Laboratory data

composition, source, linear thermal expansion coefficient [10⁻⁶/K]
NaClO3 (303 K), experimental, 41
"Al2O3 (α, along c, 273 to 600 K)", experimental, 7.3